| formula | Schottky barrier for electrons [eV], measured |
|---|---|
| GaAs (n-type, with Ti) | 0.83 |